Experimental results

Experiments find that Na8Al6Si6O24Cl2 (sodalite) has a unit cell of a = 8.91 Å. Experiment gives PrVO3 (orthorhombic perovskite, Pbnm, 298 K) a unit cell of a = 5.474 Å, b = 5.572 Å, c = 7.76 Å. Experiment gives Ho4Ir7Ge6 (Im-3m, U4Re7Si6 type) a unit cell of a = 8.311 Å. Experiments find that IF6SbF6 (powder, cubic) has a unit cell of a = 6.069 Å. Experiments find that DyAsO4 (orthorhombic distorted zircon, below the Jahn-Teller transition temperature) has a unit cell of a = 7.078 Å, b = 7.048 Å, c = 6.306 Å. Experiment gives S (face-centered orthorhombic, 293 K) a unit cell of a = 10.5 Å, b = 12.95 Å, c = 24.6 Å. Experiments find that Eu2(SO4)3(H2O)8 (alternative cell setting, a and c interchanged) has a unit cell of a = 18.25 Å, b = 6.74 Å, c = 13.49 Å. Experiments find that Li14Zn(GeO4)4 (LISICON) has a unit cell of a = 10.828 Å, b = 6.251 Å, c = 5.14 Å. Experiment gives K4Sn2Se6 (triclinic) a unit cell of b = 7.606 Å. Experiments find that Nb0.5Mo0.5 (Im-3m, bcc) has a unit cell of a = 3.21 Å. Experiments find that Nb0.556N0.444 (P-6m2, γ) has a unit cell of a = 2.95 Å, c = 2.772 Å. Experiment gives Cu2HgI4 (α, zincblende type) a unit cell of a = 6.115 Å. Experiment gives CeTe3 (NdTe3 type) a unit cell of b = 26 Å. Experiment gives PuOCl (P4/nmm, PbFCl type) a unit cell of a = 4.004 Å. Experiments find that SrRuO3 (orthorhombic perovskite) has a unit cell of a = 5.573 Å, b = 5.538 Å, c = 7.856 Å. Experiment gives BiI3 (R-3, BiI3 type) a unit cell of a = 7.525 Å, c = 20.703 Å.